{"formula": "Li (bcc)", "source": "measured", "cohesive energy [kJ/mol]": 160}
{"formula": "Kr (solid, sublimation enthalpy near melting point)", "source": "measured", "cohesive energy [kJ/mol]": 10}
{"formula": "Bi (enthalpy of atomization at 298 K, 298 K)", "source": "measured", "cohesive energy [kJ/mol]": 207}
{"formula": "La (atomization enthalpy at 298.15 K, not 0 K, 298.15 K)", "source": "measured", "cohesive energy [kJ/mol]": 431}
{"formula": "SrF2 (atomization energy of the solid, per formula unit)", "source": "measured", "cohesive energy [kJ/mol]": 1530}
{"formula": "Pa (body-centered tetragonal, enthalpy of vaporization at 298 K, 298 K)", "source": "measured", "cohesive energy [kJ/mol]": 570}
{"formula": "Zn (sublimation enthalpy at 298 K, 298 K)", "source": "measured", "cohesive energy [kJ/mol]": 130}
{"formula": "Mn (cubic, atomization enthalpy at 298 K, 298 K)", "source": "measured", "cohesive energy [kJ/mol]": 279}
{"formula": "Ag (enthalpy of atomization at 298 K, 298 K)", "source": "measured", "cohesive energy [kJ/mol]": 285}
{"formula": "Al (standard enthalpy of atomization, 298 K)", "source": "measured", "cohesive energy [kJ/mol]": 330}
{"formula": "Ru (atomisation enthalpy at 298 K, from standard state, 298 K)", "source": "measured", "cohesive energy [kJ/mol]": 640}
{"formula": "Na", "source": "measured", "cohesive energy [kJ/mol]": 107}
{"formula": "U (sublimation enthalpy at 298.15 K, not 0 K, 298.15 K)", "source": "measured", "cohesive energy [kJ/mol]": 533}
{"formula": "KMnO4 (atomisation enthalpy at 298 K, 298.15 K)", "source": "measured", "cohesive energy [kJ/mol]": 2200}
{"formula": "Na (bcc, atomization enthalpy at 298 K, 298 K)", "source": "measured", "cohesive energy [kJ/mol]": 108}
{"formula": "Ti (atomisation enthalpy at 298 K, 298 K)", "source": "measured", "cohesive energy [kJ/mol]": 473}
{"formula": "Fe (heat of atomization)", "source": "measured", "cohesive energy [kJ/mol]": 418}
{"formula": "Re (enthalpy of atomisation at 298 K, 298 K)", "source": "measured", "cohesive energy [kJ/mol]": 779}
{"formula": "Cu (atomisation enthalpy at 298 K, 298 K)", "source": "measured", "cohesive energy [kJ/mol]": 338}
{"formula": "La (enthalpy of formation of monatomic gas)", "source": "measured", "cohesive energy [kJ/mol]": 423}
{"formula": "Y (enthalpy of atomization at 298 K, 298 K)", "source": "measured", "cohesive energy [kJ/mol]": 410}
{"formula": "Sb (enthalpy of formation of monatomic gas at 298 K, 298 K)", "source": "measured", "cohesive energy [kJ/mol]": 268}
{"formula": "Mg (atomisation enthalpy at 298 K, 298 K)", "source": "measured", "cohesive energy [kJ/mol]": 147}
{"formula": "Pd (heat of sublimation at 0 K, 0 K)", "source": "measured", "cohesive energy [kJ/mol]": 382}